When La (Im-3m, bcc, high-temperature allotrope) is measured, the unit cell is a = 4.26 Å.